{"formula": "CuBr (cubic)", "source": "measured", "melting point [°C]": 497}